Reported measurements

BP was studied experimentally, and its Knoop hardness equals 32 GPa.
As measured, CaLa2S4 (ceramic, described as glass-ceramic) is found to have a Knoop hardness of 5.59 GPa.